Measured properties

When Fe0.95O (wustite, 298 K) is measured, the standard entropy is 57 J/(mol K).
When In2O3 (cubic) is measured, the standard entropy is 104 J/(mol K).
When Na2Fe2O4 (298 K) is measured, the standard entropy is 177 J/(mol K).
Researchers measured KAlSi2O6 (leucite, 298 K) and found that its standard entropy is 180 J/(mol K).
Researchers measured Cr4C (cubic, 298 K) and found that its standard entropy is 106 J/(mol K).
When Ag2Se (α, weighted mean of measurements, 298 K) is measured, the standard entropy is 150 J/(mol K).
When Sn (white, 298 K) is measured, the standard entropy is 52 J/(mol K).
When ZnS (cubic, 298 K) is measured, the standard entropy is 58 J/(mol K).
When SiO2 (quartz, 298 K) is measured, the standard entropy is 41 J/(mol K).
Researchers measured Gd6WO12 (298 K) and found that its standard entropy is 569 J/(mol K).
When ZrN (298 K) is measured, the standard entropy is 39 J/(mol K).
Researchers measured KAl3(SO4)2(OH)6 (298.15 K) and found that its standard entropy is 328 J/(mol K).
When AlSb (F-43m, sphalerite, 298 K) is measured, the standard entropy is 64 J/(mol K).
When BeSO4(H2O)4 (298 K) is measured, the standard entropy is 233 J/(mol K).
When Ca5Si6O17(H2O)5.5 (1.1 nm tobermorite, 298 K) is measured, the standard entropy is 692 J/(mol K).
Researchers measured Hg2Cl2 (I4/mmm, calomel, 298 K) and found that its standard entropy is 192 J/(mol K).
Researchers measured CoSO4 (298 K) and found that its standard entropy is 113 J/(mol K).
Researchers measured Y6WO12 and found that its standard entropy is 383 J/(mol K).
When Tl2S is measured, the standard entropy is 163 J/(mol K).
When Na2SO4 (thenardite, 298.15 K) is measured, the standard entropy is 150 J/(mol K).
When Mg2V2O7 is measured, the standard entropy is 200 J/(mol K).
When BeO (alpha, 298 K) is measured, the standard entropy is 14 J/(mol K).
Researchers measured V (Im-3m, bcc, 298 K) and found that its standard entropy is 31 J/(mol K).
Researchers measured Na2Mo2O7 (298 K) and found that its standard entropy is 251 J/(mol K).
Researchers measured ZnO (zincite, 298 K) and found that its standard entropy is 43 J/(mol K).
Researchers measured FeCl3 (AsI3 type, 298 K) and found that its standard entropy is 135 J/(mol K).
Researchers measured Na2MoO4 (cubic, 298 K) and found that its standard entropy is 159 J/(mol K).
Researchers measured UO2SO4(H2O)3.5 (298.15 K) and found that its standard entropy is 287 J/(mol K).
When CsI (cubic) is measured, the standard entropy is 123 J/(mol K).
When RbF (298 K) is measured, the standard entropy is 75 J/(mol K).
Researchers measured H3PO4 (monoclinic) and found that its standard entropy is 110 J/(mol K).
Researchers measured Ce2O3 (298 K) and found that its standard entropy is 151 J/(mol K).